Laboratory data

Ba3Co2Fe24O41 (Z-type hexaferrite, 0 K) was studied experimentally, and its saturation moment per atom equals 0.446 μB.
As measured, PrOs2 (0 K) is found to have a saturation moment per atom of 0.333 μB.
Ni (approximate) was studied experimentally, and its saturation moment per atom equals 0.6 μB.
GdAl2 (Fd-3m, MgCu2 type, 4.2 K) was studied experimentally, and its saturation moment per atom equals 2.37 μB.
As measured, Nd3Co11B4 (P6/mmm) is found to have a saturation moment per atom of 0.744 μB.
NdFe7.14Co2.86SiC0.5 (I41/amd, powder, BaCd11 type, 4.2 K) was studied experimentally, and its saturation moment per atom equals 1.34 μB.
As measured, Pr2Fe14B (at 35 T, 4.2 K) is found to have a saturation moment per atom of 2.19 μB.
As measured, Pr3Co11B4 (P6/mmm) is found to have a saturation moment per atom of 0.767 μB.
As measured, ErAl1.97Ni0.03 is found to have a saturation moment per atom of 2.62 μB.
Co (bulk value) was studied experimentally, and its saturation moment per atom equals 1.69 μB.
NpOs2 (0 K) was studied experimentally, and its saturation moment per atom equals 0.13 μB.
Ti0.97Co0.03O2 (I41/amd, film, anatase, vacuum annealed, oxygen deficient, on sapphire) was studied experimentally, and its saturation moment per atom equals 0.0036 μB.